Measured properties

- Nd0.55Y0.45MnO3 (b component of cycloid only, for Mn, along b, 2 K): ordered moment (measured) 2.8 μB
- NiO (spin plus orbital, extrapolated to Q = 0, for Ni, 300 K): ordered moment (measured) 2.2 μB
- DyFe3(BO3)4 (P3_121, for Fe, 1.5 K): ordered moment (measured) 4.5 μB
- Mn (I-43m, α, site II, low temperature, for Mn): ordered moment (measured) 1.7 μB
- DyMo6S8 (Chevrel phase, maximum ordered moment, for Dy, along [111]): ordered moment (measured) 8.77 μB
- Y2Fe14B (P42/mnm, 8j2 site, for Fe, 20 K): ordered moment (measured) 2.33 μB
- Rb2FeF5 (for Fe, 0 K): ordered moment (measured) 3.5 μB
- SrHo2O4 (CaFe2O4 type, Ho1 site, k = (0,0,0), quasi-long-range order, for Ho, along c): ordered moment (measured) 6.08 μB
- Ce0.94Y0.06PdAl (P-62m, powder, ZrNiAl type, amplitude of incommensurate modulated structure, for Ce, 1.3 K): ordered moment (measured) 1.6 μB
- Pr0.89Fe4Sb12 (filled skutterudite, zero field, not saturated at 1 K, for Pr, 1 K): ordered moment (measured) 0.29 μB
- Mn0.547Zn0.372Fe2.081O4 (Fd-3m, ceramic, spinel, octahedral B site, for Fe, 295 K): ordered moment (measured) 2.6 μB
- NdFe2Si2 (I4/mmm, for Nd): ordered moment (measured) 3.1 μB
- MnTe2 (for Mn): ordered moment (measured) 5 μB
- KCuF3 (crystals contained both tetragonal polymorphs, for Cu, 4.2 K): ordered moment (measured) 0.49 μB
- CrPt3 (Pm-3m, Cu3Au (L1_2) type, antiparallel to Cr moment, for Pt, 298 K): ordered moment (measured) 0.27 μB
- Fe3Al (Fm-3m, DO3, D site (8 Fe nearest neighbours), for Fe, 298 K): ordered moment (measured) 2.14 μB
- Fe3Al (A sites, 4 Al and 4 Fe neighbours, for Fe): ordered moment (measured) 1.46 μB
- Mn3Pt (Pm-3m, Cu3Au type, atomically ordered, for Mn, 77 K): ordered moment (measured) 3 μB
- HoOs2Si2 (for Ho): ordered moment (measured) 9.9 μB
- FeSn (hexagonal, for Fe): ordered moment (measured) 1.5 μB
- Dy2Fe3Si5 (for Dy, 1.5 K): ordered moment (measured) 7 μB
- ErNi2B2C (low temperature, squared-up magnetic structure, for Er): ordered moment (measured) 7.19 μB
- LaFe12B6 (R-3m, SrNi12B6 type, amplitude-modulated structure, both Fe sites, for Fe, 1.5 K): ordered moment (measured) 0.43 μB
- NiFe2O4 (Fd-3m, inverse spinel, octahedral B site, for Fe): ordered moment (measured) 4.73 μB
- ErCo2B2C (for Er, along b): ordered moment (measured) 6.8 μB
- Cr2BeO4 (Pnma, olivine, Cr I site, for Cr): ordered moment (measured) 1.6 μB
- K0.8Fe1.6Se2 (245 phase, sqrt5 x sqrt5 Fe-vacancy order, approximate; block antiferromagnetic phase within phase-separated superconducting K0.88Fe1.63Se2, for Fe): ordered moment (measured) 3.3 μB
- Nd3Ni10Co3B2 (Nd e site, for Nd, 1.5 K): ordered moment (measured) 2.2 μB
- NpCo2Si2 (I4/mmm, ThCr2Si2 type, for Np): ordered moment (measured) 1.5 μB
- HoP (flopside spin structure, slight tetragonal distortion, for Ho, 1.3 K): ordered moment (measured) 8.8 μB
- PrBa2Cu3O6.35 (saturation, for Pr): ordered moment (measured) 1.2 μB
- Er0.95Th0.05 (P63/mmc, hcp, c-axis component of conical structure, for Er, along c, 4.2 K): ordered moment (measured) 7.9 μB